{"formula": "Ag (for Ag, 400 to 800 K)", "source": "measured", "vacancy formation energy [eV]": 0.98}
{"formula": "Ag (recommended value)", "source": "measured", "vacancy formation energy [eV]": 1.13}
{"formula": "Cd (hexagonal)", "source": "measured", "vacancy formation energy [eV]": 0.47}
{"formula": "Cu (trapping model analysis)", "source": "measured", "vacancy formation energy [eV]": 1.16}
{"formula": "V (monovacancy formation enthalpy)", "source": "measured", "vacancy formation energy [eV]": 2.1}
{"formula": "GaAs (for Ga)", "source": "measured", "vacancy formation energy [eV]": 3.2}
{"formula": "Mo (bcc)", "source": "measured", "vacancy formation energy [eV]": 3.24}
{"formula": "Ag (single vacancy)", "source": "measured", "vacancy formation energy [eV]": 1.09}
{"formula": "Rh", "source": "measured", "vacancy formation energy [eV]": 1.71}
{"formula": "Ni (fcc)", "source": "measured", "vacancy formation energy [eV]": 1.58}
{"formula": "Cu (fcc)", "source": "measured", "vacancy formation energy [eV]": 1.28}
{"formula": "Ni75.2Al24.8 (effective enthalpy, 75.2 at.% Ni, for Ni)", "source": "measured", "vacancy formation energy [eV]": 1.81}
{"formula": "Pt (for Pt)", "source": "measured", "vacancy formation energy [eV]": 1.51}
{"formula": "Au (Fm-3m, fcc, single vacancy, reanalysis of the same data combined with self-diffusion results)", "source": "measured", "vacancy formation energy [eV]": 0.86}
{"formula": "Cd (hcp)", "source": "measured", "vacancy formation energy [eV]": 0.42}
{"formula": "Ni (fcc)", "source": "measured", "vacancy formation energy [eV]": 1.73}